{"formula": "K2Mn(IO3)6 (powder, from susceptibility at 17 C, corrected for excess Mn in impure sample, for Mn, 290 K)", "source": "experimental", "effective paramagnetic moment [μB]": 3.82}
{"formula": "Sc2MnIr5B2 (for Mn, 350 K)", "source": "experimental", "effective paramagnetic moment [μB]": 3.76}
{"formula": "Y(Co0.86Al0.14)2 (for Co)", "source": "experimental", "effective paramagnetic moment [μB]": 2.24}
{"formula": "Tb (α, for Tb, 298 K)", "source": "experimental", "effective paramagnetic moment [μB]": 9.77}
{"formula": "Dy2(SO4)3 (for Dy, 293 to 673 K)", "source": "experimental", "effective paramagnetic moment [μB]": 10.5}
{"formula": "K3NiF6 (for Ni)", "source": "experimental", "effective paramagnetic moment [μB]": 2.54}
{"formula": "Ru(NH3)5Cl3(H2O) (for Ru, 78 K)", "source": "experimental", "effective paramagnetic moment [μB]": 1.81}
{"formula": "CeIn3 (Pm-3m, AuCu3 type, average of values, high-temperature Curie-Weiss fit, for Ce)", "source": "experimental", "effective paramagnetic moment [μB]": 2.62}
{"formula": "TiBe1.95Cu0.05 (for Ti, 35 to 120 K)", "source": "experimental", "effective paramagnetic moment [μB]": 1.65}
{"formula": "CaLa0.3Pr0.7BaCu3O7 (polycrystal, tetragonal, Curie-Weiss fit with temperature-independent term, for Pr)", "source": "experimental", "effective paramagnetic moment [μB]": 3.07}
{"formula": "LaNi4B (modified Curie-Weiss fit, La assumed non-magnetic, for Ni)", "source": "experimental", "effective paramagnetic moment [μB]": 0.173}
{"formula": "CsCr0.94Al0.06F4 (P-62m, polycrystal, Curie-Weiss fit above 250 K, for Cr)", "source": "experimental", "effective paramagnetic moment [μB]": 3.55}